According to lab measurements, Mn (I-43m, α, shortest, Mn(4)-Mn(4), for Mn-Mn, 293 K) has a bond length of 2.258 Å.
According to lab measurements, BaPt5 (P6/mmm, CaCu5 type, for Ba-Pt) has a bond length of 3.18 Å.
In the laboratory, Cs2ZnBr4 (mean, 9-coordinated Cs site II, for Cs-Br) shows a bond length of 3.72 Å.
In the laboratory, Ru2Ge3 (Pbcn, orthorhombic Ru2Ge3 type, shortest of several inequivalent distances, for Ru-Ru) shows a bond length of 2.99 Å.
According to lab measurements, BaTiO3 (tetragonal, shortest Ti-O bond, for Ti-O, along c) has a bond length of 1.8 Å.
According to lab measurements, UCo2Ge2 (I4/mmm, ThCr2Si2 type, low-temperature modification, for U-Co) has a bond length of 3.182 Å.
According to lab measurements, Fe90Zr10 (amorphous, as-quenched, longer of two fitted subshells, for Zr-Fe, 298 K) has a bond length of 2.72 Å.
In the laboratory, YCrO3 (perovskite, mean over octahedral site, for Cr-O) shows a bond length of 1.98 Å.
According to lab measurements, K4(PO2NH)4(H2O)4 (P21/c, for P-O) has a bond length of 1.5 Å.
In the laboratory, BaNaPO4 (glaserite type, fourth P-O bond of the phosphate group, for P-O) shows a bond length of 1.52 Å.
In the laboratory, Ba3Al2F12 (Pnnm, three shorter terminal Al-F bonds of octahedron, for Al-F) shows a bond length of 1.77 Å.
According to lab measurements, MgSiO3 (pyroxene, average, 6-coordinated Mg, for Mg-O) has a bond length of 2.15 Å.
In the laboratory, SnMo6Se8 (shorter intracluster distance, for Mo-Mo) shows a bond length of 2.68 Å.
According to lab measurements, KAl3Si3O10(OH)2 (C2/c, powder, muscovite 2M1, mean over tetrahedral site T2, shared by Si and Al, for Si-O, 293 K) has a bond length of 1.683 Å.
According to lab measurements, FeO (Fm-3m, rocksalt, mean over the MX6 octahedron, for Fe-O) has a bond length of 2.16 Å.
In the laboratory, Ba3CaCuSi6O17 (shortest of several, for Ca-O) shows a bond length of 2.36 Å.
In the laboratory, Y3Al5O12 (Ia-3d, garnet, octahedral Al site, for Al-O) shows a bond length of 1.937 Å.
In the laboratory, SmMn2Ge2 (I4/mmm, ThCr2Si2 type, intralayer distance, for Mn-Mn) shows a bond length of 2.873 Å.
According to lab measurements, La0.5Ca0.5MnO3 (La-O2 bond, for La-O) has a bond length of 2.448 Å.
According to lab measurements, Th (for Th-Th) has a bond length of 3.59 Å.
According to lab measurements, Zn(CN)2 (P-43m, for Zn-C) has a bond length of 1.923 Å.
According to lab measurements, PbSO4 (anglesite, mean over SO4 tetrahedron, for S-O) has a bond length of 1.482 Å.
According to lab measurements, NaCl (Fm-3m, NaCl type, for Na-Cl) has a bond length of 2.8 Å.
According to lab measurements, CuPrO2 (R-3m, delafossite, for Pr-O) has a bond length of 2.411 Å.